Table 7. Band gap of some solids
Material	$E_g$ (eV)
CeMgZn2	0
CeFe2Al10	0.06
CePt	0
CePt2In7	0